Na5K1.5Ca(Al6Si6O24)(SO4)(OH)0.5(H2O) (alloriite) | experimental | unit cell a = 12.892 Å, c = 21.34 Å
Mg2Nd4Ti3Si4O22 | experimental | unit cell a = 13.328 Å, b = 5.727 Å, c = 10.971 Å
BaFe2O4 (orthorhombic) | experimental | unit cell a = 19.023 Å, b = 5.382 Å, c = 8.452 Å
Rh17S15 (Pm-3m, prassoite) | experimental | unit cell a = 9.911 Å
FeAsSe (arsenopyrite type, 298 K) | experimental | unit cell c = 5.95 Å
CsMnCrF6 (cubic) | experimental | unit cell a = 10.49 Å
C33AlBr3 (stage 4 graphite intercalation compound, c-axis identity period (layer repeat)) | experimental | unit cell c = 20.1 Å
V5Si3 (I4/mcm, tetragonal, W5Si3 type, high-temperature phase) | experimental | unit cell a = 9.428 Å, c = 4.756 Å
Gd3Sc2Ga3O12 (Ia-3d, garnet) | experimental | unit cell a = 12.544 Å
FeOOH (P-3m1, feroxyhyte (δ)) | experimental | unit cell a = 2.95 Å, c = 4.56 Å
ZnSe (F-43m, zincblende, table headed low temperature) | experimental | unit cell a = 5.661 Å
BaNaP3O9 | experimental | unit cell a = 11.134 Å, b = 12.32 Å, c = 5.802 Å